Values from experiment

- YBa2Cu3O7 (bulk, oxygen content near maximum, not stated exactly): superconducting temperature (experimental) 92 K
- Mo (film, 30 nm, quench-condensed on helium-cooled substrate): superconducting temperature (experimental) 8 K
- TaC (Fm-3m, rock-salt): superconducting temperature (experimental) 11 K
- YBa2Cu3O7 (ceramic, orthorhombic): superconducting temperature (experimental) 90 K
- Tl2Ba2Ca0.9Y0.1Cu2O8 (ceramic, Tl-2212, nominal cations): superconducting temperature (experimental) 105 K
- Nb0.335V0.335Hf0.11Zr0.11Ti0.11 (Im-3m, bcc): superconducting temperature (experimental) 7.2 K
- BSr2Ca3Cu4O11 (polycrystal): superconducting temperature (experimental) 109 K
- Ir: superconducting temperature (experimental) 0.099236 K
- Gd1.2Mo6Se8 (R-3, Chevrel): superconducting temperature (experimental) 5.6 K
- Bi2Sr2CuO6 (2201): superconducting temperature (experimental) 12 K
- NdO0.7F0.3BiS2 (P4/nmm): superconducting temperature (experimental) 5.2 K
- Zr3Bi (Pm-3n, A15, high-pressure synthesis, composition approximate): superconducting temperature (experimental) 3.4 K